| compound | saturation magnetisation [T], measured |
|---|---|
| Ni (fcc, 0 K) | 0.628 |
| Y3Ga0.6In0.3Fe4.1O12 (garnet, 293 K) | 0.093 |
| Y2.97Ho0.03Fe5O12 (polycrystal, garnet, 298 K) | 0.178 |
| Mn3Ga (I4/mmm, film, D0_22, film on Pt) | 0.138 |
| MnBi (extrapolated to 0 K, 0 K) | 0.855 |
| Fe0.737Si0.166Al0.097 (Sendust ribbon) | 1.1 |
| Fe79B16Si5 (amorphous, metallic glass; listed as maximum induction) | 1.58 |
| NdFe11TiN (I4/mmm, ThMn12 type, 298 K) | 1.45 |
| Sm0.95Yb2.05Ga1Fe4O12 (Ia-3d, film, garnet, 4.5 um thick film) | 0.034 |
| Fe (low-temperature saturation value) | 2.18 |
| Co35Fe65 (film, electrodeposited, dual cell bath) | 2.4 |
| Y3Fe5O12 (garnet, 0 K) | 0.245 |
| Fe0.615Ge0.385 (amorphous, film, extrapolated to 0 K, 0 K) | 1.01 |
| HoFeO3 (weak ferromagnetism of canted antiferromagnet, along easy axis, along c, 298 K) | 0.0091 |
| (NiO)0.300(ZnO)0.198(Fe2O3)0.502 (ceramic, hot-pressed) | 0.35 |
| Fe72Al5Ga2P11C6B4 (amorphous, saturation induction) | 1.07 |